Laboratory data

HgSe (F-43m, tiemannite, synthetic) | measured | unit cell a = 6.085 Å
ZrO2 (baddeleyite) | measured | unit cell a = 5.138 Å, b = 5.204 Å, c = 5.313 Å
UAl4 (D1b) | measured | unit cell a = 4.42 Å, b = 6.3 Å
La1.91Sr0.09CuO4 (tetragonal, Sr content estimated from c/a ratio) | measured | unit cell a = 3.774 Å, c = 13.185 Å
TiP (P63/mmc, AsTi type) | measured | unit cell c = 11.7 Å
Ti0.754Zr0.134Cr0.112N (film, arc-deposited coating under residual compressive stress, 298 K) | measured | unit cell a = 4.279 Å
Ca5(PO4)3(OH) (hydroxyapatite) | measured | unit cell a = 9.416 Å
Ca7(PO4)2(SiO4)2 (nagelschmidtite) | measured | unit cell a = 5.38 Å, c = 7.1 Å
PdTiSi (Co2Si type) | measured | unit cell a = 6.324 Å, b = 3.77 Å, c = 7.39 Å
Fe3P (Fe3P type) | measured | unit cell a = 9.11 Å, c = 4.46 Å
SrSnO3 (orthorhombic, Pbnm setting) | measured | unit cell a = 5.698 Å, b = 5.697 Å, c = 8.052 Å
PdZrSi (Co2Si type) | measured | unit cell a = 6.59 Å, b = 3.89 Å, c = 7.57 Å